Reported measurements

Q: What linear thermal expansion coefficient has been measured for Pu (α)?
A: 59 10⁻⁶/K.

Task: give the experimental result for Al2O3 (R-3c, sapphire, along c).
Answer: linear thermal expansion coefficient 9.2 10⁻⁶/K

Q: What linear thermal expansion coefficient has been measured for BeO (2300 K)?
A: 15 10⁻⁶/K.

Q: What linear thermal expansion coefficient has been measured for Bi (525 K)?
A: 12 10⁻⁶/K.

Task: give the experimental result for NaCrSi2O6 (ureyite, along a, 297 to 873 K).
Answer: linear thermal expansion coefficient 5.9 10⁻⁶/K

Q: What linear thermal expansion coefficient has been measured for NbC (fcc)?
A: 6.7 10⁻⁶/K.

Q: What linear thermal expansion coefficient has been measured for Be3Al2Si6O18 (beryl, along c, 273 K)?
A: -1.5 10⁻⁶/K.

Q: What linear thermal expansion coefficient has been measured for Sb (rhombohedral, along c, 293 to 303 K)?
A: 16 10⁻⁶/K.

Q: What linear thermal expansion coefficient has been measured for ZnO (P63mc, wurtzite, in the basal plane, 300 K)?
A: 4.3 10⁻⁶/K.

Task: give the experimental result for Zn (in the basal plane, 293 to 523 K).
Answer: linear thermal expansion coefficient 15 10⁻⁶/K

Q: What linear thermal expansion coefficient has been measured for Pt0.678Rh0.322 (20 wt% Rh, 273 to 1273 K)?
A: 10 10⁻⁶/K.

Task: give the experimental result for W (293 to 373 K).
Answer: linear thermal expansion coefficient 5 10⁻⁶/K

Task: give the experimental result for Al (fcc, 293 to 373 K).
Answer: linear thermal expansion coefficient 24 10⁻⁶/K

Q: What linear thermal expansion coefficient has been measured for ZnS (F-43m, zincblende, 300 K)?
A: 7.1 10⁻⁶/K.

Q: What linear thermal expansion coefficient has been measured for Zn (along c, 500 K)?
A: 60 10⁻⁶/K.

Q: What linear thermal expansion coefficient has been measured for SiC (ceramic, sintered and post-HIPed, 98-99% SiC, zero porosity, guideline value, 303 to 1773 K)?
A: 4.8 10⁻⁶/K.

Task: give the experimental result for BeO (ceramic, 99.5% pure, dense ceramic).
Answer: linear thermal expansion coefficient 6 10⁻⁶/K

Task: give the experimental result for La2Mo1.7W0.3O9 (ceramic, 373 to 623 K).
Answer: linear thermal expansion coefficient 14 10⁻⁶/K

Q: What linear thermal expansion coefficient has been measured for Sb (298.15 K)?
A: 9 10⁻⁶/K.

Task: give the experimental result for UO2 (297 to 3072 K).
Answer: linear thermal expansion coefficient 11 10⁻⁶/K

Task: give the experimental result for ThC (Fm-3m, rock-salt, mean up to 1270 K).
Answer: linear thermal expansion coefficient 7.8 10⁻⁶/K

Q: What linear thermal expansion coefficient has been measured for Ho (P63/mmc, hcp, in the basal plane)?
A: 4.9 10⁻⁶/K.

Q: What linear thermal expansion coefficient has been measured for Al2O3 (ceramic, 99.7% purity, 273 to 1373 K)?
A: 8.5 10⁻⁶/K.

Task: give the experimental result for ZnSe (100 K).
Answer: linear thermal expansion coefficient 2.6 10⁻⁶/K